Laboratory data

## Cu (high-angle grain boundary)
Lab-measured results
grain-boundary energy: 0.6 J/m²

## Ni (polycrystal, large-angle boundary, free energy)
Lab-measured results
grain-boundary energy: 0.69 J/m²

## Ni (fcc, twin boundary on (111))
Lab-measured results
grain-boundary energy: 0.043 J/m²

## Cu0.8Au0.2 (high-angle boundary, 1123 K)
Lab-measured results
grain-boundary energy: 0.43 J/m²